Experimental results

[experimental] In2S3 (film, β, direct, chemical bath film annealed in nitrogen, S/In 1.43, Tauc plot): optical gap = 2.3 eV
[experimental] Se (amorphous, Tauc gap, 298 K): optical gap = 2.0 eV
[experimental] ZnO (P63mc, film, wurtzite, sol-gel, solution 1, preheated 250 C, annealed 800 C, optical transmittance): optical gap = 3.3 eV
[experimental] Na0.792K0.008Ba0.2Nb0.8Ti0.2O3 (ceramic, direct-gap Tauc extrapolation, UV-visible Tauc plot): optical gap = 3.4 eV